As measured, CuI (300 K) is found to have a unit cell of a = 6.09 Å.
ZnO (P63mc, zincite, formed by heating natural sphalerite in air, 948 K) was studied experimentally, and its unit cell equals a = 3.27 Å, c = 5.226 Å.
As measured, Bi2Pb0.3Sr2Ca2Cu3O10.2347 (ceramic, Bi-2223, nominal composition, sample also contains Bi-2212) is found to have a unit cell of a = 5.365 Å, b = 5.454 Å, c = 37.212 Å.
As measured, Ca4AlSi(SO4)F13(H2O)12 (Fd-3, chukhrovite, synthetic) is found to have a unit cell of a = 16.71 Å.
As measured, HoBa2Cu3O6.13 (tetragonal) is found to have a unit cell of a = 3.86 Å, c = 11.791 Å.
As measured, Cu9In4 (cubic) is found to have a unit cell of a = 9.097 Å.
As measured, AgBiS2 (room-temperature phase, hexagonal, 298 K) is found to have a unit cell of a = 4.07 Å, c = 19.06 Å.
As measured, CsNd(SO4)2(H2O)4 is found to have a unit cell of a = 6.663 Å, b = 19.037 Å, c = 8.857 Å.
YB17.6Si4.6 (R-3m, nominal formula; later refined as containing carbon) was studied experimentally, and its unit cell equals a = 10.084 Å, c = 16.471 Å.
As measured, Bi2O3 (ε) is found to have a unit cell of a = 4.955 Å, c = 12.73 Å.
La3Ga5SiO14 (langasite) was studied experimentally, and its unit cell equals a = 8.162 Å, c = 5.087 Å.
As measured, VO2 (monoclinic, low-temperature, 298 K) is found to have a unit cell of b = 4.517 Å.
As measured, Na2Hg3Sn2S8 (tetragonal) is found to have a unit cell of a = 9.077 Å, c = 9.195 Å.
As measured, Ca2Dy3(SiO4)2(PO4)O (apatite) is found to have a unit cell of a = 9.36 Å, c = 6.82 Å.
TlI (cP2) was studied experimentally, and its unit cell equals a = 4.2 Å.
Ba4.5Nd9Ti18O54 (ceramic) was studied experimentally, and its unit cell equals a = 12.207 Å, b = 22.335 Å.
As measured, CaGaN (tetragonal) is found to have a unit cell of a = 3.57 Å, c = 7.558 Å.
In2S3 (α, cubic, similar to γ-Al2O3) was studied experimentally, and its unit cell equals a = 5.36 Å.
As measured, Bi19S27Cl3 (P63, hexagonal) is found to have a unit cell of a = 15.4 Å, c = 4.02 Å.
Be5Pd (F-43m, C15b, ordered) was studied experimentally, and its unit cell equals a = 5.982 Å.
Ta4SiTe4 (orthorhombic) was studied experimentally, and its unit cell equals c = 4.8 Å.
Cr2O3 (R-3c, corundum, 1343 K) was studied experimentally, and its unit cell equals a = 5 Å, c = 13.68 Å.
As measured, HoCuTl (P63/mmc, CaIn2 type) is found to have a unit cell of a = 4.579 Å, c = 7.101 Å.
Cu3SmS3 (monoclinic Cu3SmS3 type) was studied experimentally, and its unit cell equals a = 6.55 Å, b = 7.2 Å, c = 7 Å.